Reported measurements

compound & method & transverse speed of sound [km/s] \\
\hline
Al (approximate value) & experiment & 3 \\
KI (Fm-3m, rock salt, Hill average of single-crystal constants, 298 K) & experiment & 1.387 \\
Na0.42Ca0.58Al1.58Si2.42O8 (plagioclase, displacement along [001], along [010]) & experiment & 2.76 \\
MnO (Fm-3m, rock salt, Hill average of single-crystal constants, 280 K) & experiment & 3.587 \\
SrSO4 (celestite) & experiment & 2.33 \\
Bi12GeO20 (one of the two shear modes, along [110]) & experiment & 1.77 \\
BaO (Fm-3m, rock salt, adiabatic, Hill average of single-crystal constants, 280 K) & experiment & 2.473 \\
LiF (Fm-3m, polycrystal, NaCl structure, derived from elastic constants and density, VRH average) & experiment & 4.305 \\
Y3Fe5O12 (along [100]) & experiment & 3.85 \\
TlCdF3 (Pm-3m, cubic perovskite, Hill average of single-crystal elastic constants, 298 K) & experiment & 1.766 \\
C (amorphous, vitreous carbon, density 1.47 g/cm3) & experiment & 2.68 \\
KCl0.832Br0.168 (Fm-3m, rock salt, Hill average from single-crystal constants, 298 K) & experiment & 2.068 \\
NaBr (Fm-3m, rock salt, Hill average of single-crystal elastic constants, 298 K) & experiment & 1.928 \\
Si3N4 & experiment & 6.2 \\
ZnO (P63mc, wurtzite, Hill average from single-crystal constants, 298 K) & experiment & 2.857 \\
Mg0.75Fe0.36Al1.90O4 (Fd-3m, spinel, displacement along [1-10], along [110]) & experiment & 3.725 \\
CsBr (polarized along [1-10], along [110], 293 K) & experiment & 1.59 \\
SrTiO3 (cubic, along [100], 298 K) & experiment & 4.91 \\
NaF (along [110]) & experiment & 3.18 \\
Fe (isotropic average from elastic moduli, 298 K) & experiment & 3.25 \\
SnO2 (P42/mnm, polycrystal, rutile) & experiment & 4.09 \\
Sn & experiment & 1.77 \\
PbS (galena, along [100], 298 K) & experiment & 1.82 \\
ZnO (shear wave polarised along c, propagating perpendicular to c, in the basal plane) & experiment & 2.74 \\